Values from experiment

Q: What refractive index has been measured for LiAlSi4O10 (P2/c, at 589 nm, petalite, greatest principal value)?
A: 1.518.

Task: give the experimental result for K2Ce(NO3)5(H2O)2 (at 400.5 nm, least principal value).
Answer: refractive index 1.5238

Task: give the experimental result for Na4Al3Si3O12Cl (at 670 nm, sodalite, natural, blue).
Answer: refractive index 1.4796

Q: What refractive index has been measured for BaF2 (listed for fast 220 nm emission)?
A: 1.54.